{"formula": "Mg42Y8Zn50 (Frank-Kasper-type quasicrystal, calorimetric)", "source": "experimental", "Debye temperature [K]": 325}
{"formula": "PbSe (from measured sound speeds, elastic, 300 K)", "source": "experimental", "Debye temperature [K]": 190}
{"formula": "Co (limit as T approaches 0 K)", "source": "experimental", "Debye temperature [K]": 445}
{"formula": "Dy (low-temperature limit)", "source": "experimental", "Debye temperature [K]": 183}
{"formula": "Be (low-temperature limit, calorimetric)", "source": "experimental", "Debye temperature [K]": 1481}
{"formula": "NaCl (from elastic constants, elastic)", "source": "experimental", "Debye temperature [K]": 321}
{"formula": "USnPt (F-43m, MgAgAs type)", "source": "experimental", "Debye temperature [K]": 185}
{"formula": "Pt (fcc, calorimetric, 298 K)", "source": "experimental", "Debye temperature [K]": 225}
{"formula": "Ho (limiting value at 0 K; ultrasonic or calorimetric, not stated which)", "source": "experimental", "Debye temperature [K]": 194.5}
{"formula": "HgSe (F-43m, sphalerite, 0 K)", "source": "experimental", "Debye temperature [K]": 153}
{"formula": "SrMoO4 (I41/a, scheelite, from elastic constants, elastic)", "source": "experimental", "Debye temperature [K]": 252}
{"formula": "Te (calorimetric, 0 to 15 K)", "source": "experimental", "Debye temperature [K]": 143}
{"formula": "Ag (extrapolated to 0 K, elastic, 0 K)", "source": "experimental", "Debye temperature [K]": 226.4}
{"formula": "Rb (from about half the Debye temperature up to it, calorimetric)", "source": "experimental", "Debye temperature [K]": 63}
{"formula": "PrB6 (diffraction)", "source": "experimental", "Debye temperature [K]": 780}
{"formula": "Fe2SiO4 (Pnma, olivine, approximate value, calorimetric)", "source": "experimental", "Debye temperature [K]": 700}
{"formula": "Tl (P63/mmc, hcp, diffraction)", "source": "experimental", "Debye temperature [K]": 88}
{"formula": "Ta (from low-temperature specific heat, critically selected value, calorimetric)", "source": "experimental", "Debye temperature [K]": 258}
{"formula": "Hf (P63/mmc, α, c.p.h., 0 K)", "source": "experimental", "Debye temperature [K]": 256}
{"formula": "Lu", "source": "experimental", "Debye temperature [K]": 165}
{"formula": "TlCl0.7Br0.3 (Pm-3m, CsCl type, diffraction, 298 K)", "source": "experimental", "Debye temperature [K]": 97}
{"formula": "Nb (calorimetric)", "source": "experimental", "Debye temperature [K]": 252}
{"formula": "PuO2 (Fm-3m, ceramic, fluorite, corrected to full density, elastic, 300 K)", "source": "experimental", "Debye temperature [K]": 406}
{"formula": "LiCl (low-temperature limit, calorimetric)", "source": "experimental", "Debye temperature [K]": 422}
{"formula": "RbCl (Fm-3m, rock salt, Hill average of single-crystal elastic constants, elastic, 298 K)", "source": "experimental", "Debye temperature [K]": 167.5}
{"formula": "Ce0.217Y0.783Pd3 (polycrystal, uncertain owing to impurity anomaly near 6 K, calorimetric)", "source": "experimental", "Debye temperature [K]": 352}
{"formula": "W (elastic, 0 K)", "source": "experimental", "Debye temperature [K]": 384}
{"formula": "Bi (rhombohedral, calorimetric)", "source": "experimental", "Debye temperature [K]": 120}
{"formula": "K (bcc)", "source": "experimental", "Debye temperature [K]": 90}
{"formula": "Fe0.67Sc0.33 (amorphous, film, Fe-projected, from Lamb-Mössbauer f-factor at room temperature, 298 K)", "source": "experimental", "Debye temperature [K]": 310}
{"formula": "Cs (Im-3m, bcc)", "source": "experimental", "Debye temperature [K]": 40}
{"formula": "C (Fd-3m, diamond, calorimetric, 0 K)", "source": "experimental", "Debye temperature [K]": 2220}